Values from experiment

[measured] ZnSe (polycrystal, Irtran 4, 298 to 573 K): linear thermal expansion coefficient = 7.7 10⁻⁶/K
[measured] Te (along c): linear thermal expansion coefficient = -2.3 10⁻⁶/K